Laboratory data

Measurements on K3Fe(CN)6 (low-spin Fe3+, temperature dependent, for Fe) yield an effective paramagnetic moment of 2.3 μB.